Values from experiment

- Pt (373 K): thermal conductivity (experimental) 72.7 W/(m K)
- Y3Al5O12 (garnet): thermal conductivity (experimental) 10 W/(m K)
- Au (from heat flux at 100 K/cm gradient): thermal conductivity (experimental) 315 W/(m K)
- Na0.01Sn0.99Se (polycrystal, p-type, perpendicular to pressing direction, 800 K): thermal conductivity (experimental) 0.5 W/(m K)
- Ta (at STP): thermal conductivity (experimental) 54 W/(m K)
- ZnS (standard grade, 300 K): thermal conductivity (experimental) 19 W/(m K)
- KBr (299 K): thermal conductivity (experimental) 2.97 W/(m K)
- LiYb0.25Y0.75F4 (along a, 83 K): thermal conductivity (experimental) 7.78 W/(m K)
- CeB6 (cubic): thermal conductivity (experimental) 33.9 W/(m K)
- Al2O3 (ceramic, 99.8% alumina, commercial grade, 673 K): thermal conductivity (experimental) 10.5 W/(m K)
- SiO2 (quartz, in the basal plane, 273 K): thermal conductivity (experimental) 7.211 W/(m K)
- ZnSe (cubic, 300 K): thermal conductivity (experimental) 19 W/(m K)
- TiSi2 (1773 K): thermal conductivity (experimental) 29.3 W/(m K)
- Pb0.99In0.01Te (film, 3e+18 carriers per cm³, lattice part, n-type polycrystalline film on polyimide, 300 K): thermal conductivity (experimental) 1.4 W/(m K)
- TiC (Fm-3m, rocksalt): thermal conductivity (experimental) 33 W/(m K)
- CaF2 (421 K): thermal conductivity (experimental) 6.471 W/(m K)
- H2O (ice, below melting point): thermal conductivity (experimental) 2.2 W/(m K)
- Zr1.04N (ceramic, 89% dense, 1200 K): thermal conductivity (experimental) 20.5 W/(m K)
- Ni (99.9% pure, 573 K): thermal conductivity (experimental) 64 W/(m K)
- CeFe4As12 (filled skutterudite, 298 K): thermal conductivity (experimental) 5.3 W/(m K)
- Y3Al5O12 (Ia-3d, garnet, Nd-doped laser crystal, 313 K): thermal conductivity (experimental) 12.1 W/(m K)
- KBr (299 K): thermal conductivity (experimental) 2.9 W/(m K)
- W (800 K): thermal conductivity (experimental) 121 W/(m K)
- Sb (196 K): thermal conductivity (experimental) 26.3 W/(m K)